- Tl2Ba2CaCu2O8 (I4/mmm, approximate): superconducting temperature (experimental) 110 K
- LaMo6Se8 (Chevrel): superconducting temperature (experimental) 11.4 K
- Ba24Si100 (P4132): superconducting temperature (experimental) 1.4 K
- Ca(Fe0.937Co0.063)2As2 (ThCr2Si2 type): superconducting temperature (experimental) 14.1 K
- Bi1.7Pb0.3Sr2Ca2Cu3O10 (film, Bi-2223, zero resistance, grown at 830-840 C then annealed, nominal composition): superconducting temperature (experimental) 104 K
- Cd (hexagonal): superconducting temperature (experimental) 0.517 K
- Zr70Pd30 (amorphous, melt-extracted ribbon): superconducting temperature (experimental) 2.53 K
- HgBa2Ca2Cu3O8 (Hg1223, maximum, optimally oxygen-doped, nominal oxygen content): superconducting temperature (experimental) 134 K
- Nb3Sn (amorphous or highly disordered): superconducting temperature (experimental) 3 K
- Ti60Nb40 (β (bcc)): superconducting temperature (experimental) 8 K
- TlSrLaCuO5 (P4/mmm, maximum value): superconducting temperature (experimental) 40 K
- HgBa2Ca2Cu3O8 (film, epitaxial on LaAlO3, oxygen nonstoichiometric): superconducting temperature (experimental) 128 K
- GdBa2Cu3O7 (Gd-123, highest reported, optimized doping, nominal oxygen content): superconducting temperature (experimental) 94 K
- VC (Fm-3m, NaCl type, after C+ ion implantation): superconducting temperature (experimental) 3.2 K
- CeCu2Si2 (ambient pressure): superconducting temperature (experimental) 0.7 K
- HgBa2Ca2Cu3O8 (Hg-1223, optimized by O2 annealing): superconducting temperature (experimental) 135 K
- AuZn3: superconducting temperature (experimental) 1.21 K
- GeIrLa (I41md, LaPtSi type): superconducting temperature (experimental) 1.64 K
- Tl2Ba2Ca2Cu3O10 (Tl2223, tunnelling sample): superconducting temperature (experimental) 110 K
- Nb0.70Ti0.30N0.85C0.002 (Fm-3m, B1 (NaCl), onset; metal ratio nominal, N and C contents analysed): superconducting temperature (experimental) 17 K
- YBa2Cu3O7 (film, approximate, c-axis film on SrTiO3 (001)): superconducting temperature (experimental) 90 K
- La: superconducting temperature (experimental) 4.71 K
- Na2CsC60 (powder, fcc, nominal composition, sample 1, 8% shielding fraction): superconducting temperature (experimental) 10.5 K
- TlCaBa2Cu2O7: superconducting temperature (experimental) 90 K
- YBa2Cu3O6.96 (ceramic, from critical power-law fit above Tc): superconducting temperature (experimental) 92.14 K
- Mo0.05Si0.25V0.70 (Pm-3n, A15): superconducting temperature (experimental) 5.59 K
- ZrN: superconducting temperature (experimental) 9.4 K
- Th (approximate): superconducting temperature (experimental) 1.3 K
- Tl2Ba2CuO6 (ceramic, tetragonal 2201, zero resistance, after optimised anneal and quench): superconducting temperature (experimental) 71 K
- Li2Pt3B (distorted antiperovskite, approximate): superconducting temperature (experimental) 3 K
- Ta0.335Nb0.335Hf0.11Zr0.11Ti0.11 (bcc, approximate value, ambient pressure): superconducting temperature (experimental) 8 K
- Nb0.9Pd0.1: superconducting temperature (experimental) 3.5 K